In the laboratory, Al2SiO5 (sillimanite, specific gravity of natural mineral) shows a density of 3.24 g/cm³.
According to lab measurements, Hg3S2F2 (I213, powder) has a density of 8.64 g/cm³.